Reported measurements

Measurements on Ba2NaNb5O15 yield a ferroelectric Curie temperature of 585 °C. Measurements on K0.7Na0.3Ba2Nb5O15 yield a ferroelectric Curie temperature of 445 °C. By experiment, one obtains for K0.467775Na0.467775Li0.05445Ag0.01Nb0.99Sb0.01O3 (ceramic, perovskite) a ferroelectric Curie temperature of 445 °C. Measurements on Bi0.71Ba0.29Fe0.696Ti0.297Zn0.007O3 (ceramic, perovskite, coarse-grained, doped with 0.22 wt% MnO2) yield a ferroelectric Curie temperature of 513 °C. By experiment, one obtains for BaTiO3 (micrometre size) a ferroelectric Curie temperature of 120 °C. By experiment, one obtains for Ba0.92Ca0.08TiO3 (ceramic) a ferroelectric Curie temperature of 120 °C. Measurements on PbTi0.5Zr0.5O3 (ceramic) yield a ferroelectric Curie temperature of 394 °C. By experiment, one obtains for Sr0.48Ba0.52Nb2O6 (tetragonal tungsten bronze) a ferroelectric Curie temperature of 105 °C. By experiment, one obtains for LiTaO3 a ferroelectric Curie temperature of 601 °C. By experiment, one obtains for BaTiO3 (ceramic, perovskite) a ferroelectric Curie temperature of 115 °C. Measurements on K0.472625Na0.472625Li0.04975Ba0.005Sb0.04975Nb0.94525Ti0.005O3 (ceramic, perovskite) yield a ferroelectric Curie temperature of 344 °C. By experiment, one obtains for SrBi4Ti4O15 (ceramic, Aurivillius, at 100 kHz) a ferroelectric Curie temperature of 540 °C. Measurements on BiFeO3 (rhombohedrally distorted perovskite) yield a ferroelectric Curie temperature of 830 °C. By experiment, one obtains for LiNbO3 (near-stoichiometric, Li:Nb 49.7:50.3) a ferroelectric Curie temperature of 1190 °C. Measurements on PbMg0.2367Nb0.4733Ti0.29O3 (ceramic) yield a ferroelectric Curie temperature of 120 °C. By experiment, one obtains for Pb0.89La0.11(Zr0.65Ti0.35)0.9725O3 (ceramic) a ferroelectric Curie temperature of 70 °C. By experiment, one obtains for KH2PO4 (tetragonal) a ferroelectric Curie temperature of -151 °C. By experiment, one obtains for Ba0.85Bi0.075K0.075TiO3 (ceramic, perovskite) a ferroelectric Curie temperature of 168 °C. By experiment, one obtains for LiTaO3 a ferroelectric Curie temperature of 650 °C. By experiment, one obtains for LiTaO3 (lithium niobate type) a ferroelectric Curie temperature of 630 °C. By experiment, one obtains for KNbO3 (approximate, tetragonal to cubic) a ferroelectric Curie temperature of 435 °C. Measurements on Bi0.5Pb0.5Sc0.25Fe0.25Ti0.5O3 (ceramic, perovskite, approximate morphotropic phase boundary composition) yield a ferroelectric Curie temperature of 440 °C. Measurements on NaNO2 (approximate, on heating, first-order transition to sinusoidal antiferroelectric phase) yield a ferroelectric Curie temperature of 163 °C. Measurements on KTa0.65Nb0.35O3 (perovskite, approximate) yield a ferroelectric Curie temperature of 10 °C.